Reported measurements

Researchers measured PbFe3(PO4)(SO4)(OH)6 (corkite) and found that its unit cell is c = 16.821 Å.
Researchers measured Ca2Si5N8 and found that its unit cell is b = 5.606 Å, c = 9.686 Å.
When NaCa2.5Al6Si12O36(H2O)18 (R-3m, levyne) is measured, the unit cell is a = 13.35 Å, c = 22.9 Å.
When VNH4HP3O10 is measured, the unit cell is a = 12.12 Å, b = 8.42 Å, c = 9.32 Å.
Researchers measured GaPO4 (orthorhombic (pseudotetragonal), metastable modification) and found that its unit cell is c = 6.87 Å.
Researchers measured U (α, oC4, 298 K) and found that its unit cell is a = 2.854 Å, b = 5.868 Å, c = 4.956 Å.
Researchers measured Nb2Mg(P2O7)3 and found that its unit cell is a = 15.36 Å, b = 7.93 Å, c = 6.487 Å.
When Sn (β, body-centred tetragonal, 293 K) is measured, the unit cell is a = 5.831 Å, c = 3.182 Å.
When Pb9(AsO4)6 (P63/m, apatite) is measured, the unit cell is a = 10.02 Å, c = 7.37 Å.
When Pd0.75Ag0.25 (Fm-3m, fcc) is measured, the unit cell is a = 3.93 Å.
Researchers measured Be3P2 (anti-Mn2O3 type) and found that its unit cell is a = 10.17 Å.
When Rh2VSn (Fm-3m, Heusler L2_1, quenched two-phase sample) is measured, the unit cell is a = 6.192 Å.